Band gap
- UFe2Si2: 0 eV
- LaIrSi: 0 eV